Experiment gives Rb4CdAs2S9 (triclinic, 173 K) a unit cell of a = 9.122 Å, b = 9.285 Å, c = 12.4 Å.
Experiments find that Y0.95Ni2 (F-43m, powder, superstructure of C15 type) has a unit cell of a = 14.35 Å.
Experiments find that Na (Im-3m, bcc, 5 K) has a unit cell of a = 4.23 Å.
Experiments find that Na4Ca4Al7F33 (Im-3m) has a unit cell of a = 10.781 Å.
Experiment gives Ni3(AsO4)2(H2O)8 (monoclinic) a unit cell of a = 10.054 Å, b = 13.303 Å, c = 4.716 Å.
Experiment gives Fe2WO6 (tri-α-PbO2) a unit cell of a = 4.577 Å, b = 16.75 Å, c = 4.965 Å.
Experiment gives Mn5(AsO4)2(OH)4 (arsenoclasite) a unit cell of a = 18.29 Å, b = 5.75 Å, c = 9.31 Å.
Experiment gives K2LiBi(NO2)6 (cubic) a unit cell of a = 10.54 Å.